Experimental results

composition & method & cohesive energy [eV per atom] \\
\hline
Xe (solid, 0 K) & experiment & 0.176 \\
Na (Im-3m, bcc, 298 K) & experiment & 1 \\
Gd (0 K) & experiment & 4.14 \\
As (0 K) & experiment & 2.96 \\
Ba (Im-3m, bcc) & experiment & 1.9 \\
Ag2Te & experiment & 2.82 \\
Hf (heat of sublimation to atoms) & experiment & 6.5 \\
Au (fcc, heat of sublimation) & experiment & 3.9 \\
Nd (0 K) & experiment & 3.35 \\
La (sublimation energy) & experiment & 4.491 \\
HgBr2 & experiment & 1.57 \\
C (Fd-3m, diamond) & experiment & 7.2 \\
TiO2 (I41/amd, anatase, 0 K) & experiment & 6.5625 \\
Ca (0 K) & experiment & 1.84 \\
ZnCl2 & experiment & 2.73 \\
GaSb & experiment & 2.99 \\
Be2C (cubic, atomization energy from thermochemical data at 298 K, 298 K) & experiment & 5.12 \\
Rb (enthalpy of atomization) & experiment & 0.85 \\
Au (sublimation energy) & experiment & 3.7 \\
NbN & experiment & 7.51 \\
Cs (Im-3m, bcc, enthalpy of sublimation) & experiment & 0.82 \\
Rh (sublimation energy) & experiment & 5.752 \\
Na2Te & experiment & 2.52 \\
Pt (enthalpy of atomization) & experiment & 5.85 \\